Task: give the experimental result for Na2Se2 (P63/mmc, Li2O2 type).
Answer: density 3.4 g/cm³

Task: give the experimental result for UO2(NO3)2(H2O)6.
Answer: density 2.8 g/cm³